formula, source, unit cell
"BaZr0.4Ce0.4Y0.2O3 (powder, cubic perovskite, oxygen-deficient (O3-delta), 298 K)", experimental, a = 4.322 Å
"NiAl2O4 (Fd-3m, powder, spinel)", experimental, a = 8.033 Å
TlBr (298 K), experimental, a = 3.986 Å
"ZrMn2 (P63/mmc, C14)", experimental, a = 5.03 Å
BrF3, experimental, "a = 5.34 Å, b = 7.35 Å, c = 6.61 Å"
"AlN (P63mc, wurtzite)", experimental, "a = 3.116 Å, c = 4.985 Å"
"LaFCO3 (P-62c, bastnaesite)", experimental, "a = 7.16 Å, c = 9.787 Å"
"Rh2MnIn (B2, B2 disordered, doubled L2_1-type cell)", experimental, a = 6.287 Å
"Ti5Si3 (P63/mcm, Mn5Si3 type (D8_8), exact alloy composition not known)", experimental, "a = 7.465 Å, c = 5.162 Å"
"TbFe11TiN (I4/mmm, ThMn12 type)", experimental, "a = 8.65 Å, c = 4.82 Å"
"Sm3Fe5O12 (Ia-3d, garnet)", experimental, a = 12.54 Å
Pb6Bi2S9 (aschamalmite), experimental, "a = 13.71 Å, b = 4.09 Å, c = 31.43 Å"
YBa2Cu4O8 (Y-124), experimental, "a = 3.838 Å, b = 3.868 Å, c = 27.2 Å"
"NH4Cl0.266Br0.734 (powder, solid)", experimental, a = 4.019 Å
"CeO2 (Fm-3m, powder, fluorite)", experimental, a = 5.413 Å
"NbSe2 (P-6m2, layered hexagonal)", experimental, "a = 3.449 Å, c = 25.19 Å"